For Si, $E_g$ = 1.12 eV. MgSiN2 is known to have a gap of 5.6 eV. Ca2Si is known to have a gap of approximately 0.9 eV. The gap in Ba3Zn6(TeO6)(Si2O7)2 amounts to about 4.4 eV.